C (amorphous, film, sputtered carbon, 5% sp3) | measured | density 2.2 g/cm³